Values from experiment

| formula | unit cell, measured |
|---|---|
| YBa1.6Eu0.4Cu3O7 (nominal composition) | a = 3.83 Å, b = 3.88 Å, c = 11.65 Å |
| Ca(Ca0.5Os0.5)O3 (perovskite type, orthorhombic) | a = 5.73 Å, b = 7.87 Å, c = 5.8 Å |
| SrLaAlO4 (tetragonal) | a = 3.77 Å |
| Ni2MgSb (Fm-3m, Cu2MnAl type) | a = 6.06 Å |